In the laboratory, UO2(OH)2 (γ) shows a monoclinic angle β of 112.71 °.

In the laboratory, SbI3 (β) shows a monoclinic angle β of 109.93 °.

According to lab measurements, Nb2SiTe4 (monoclinic) has a monoclinic angle β of 97.97 °.

In the laboratory, PbGeS3 (monoclinic) shows a monoclinic angle β of 105 °.

In the laboratory, Ca3Co3.9Ru0.1O9 (ceramic, misfit-layered, nominal composition) shows a monoclinic angle β of 98.1 °.

In the laboratory, Nd2SiS5 (monoclinic) shows a monoclinic angle β of 101.66 °.

In the laboratory, Mg3Si4O10(OH)2 (talc) shows a monoclinic angle β of 100 °.

In the laboratory, As2Te3 (monoclinic) shows a monoclinic angle β of 95 °.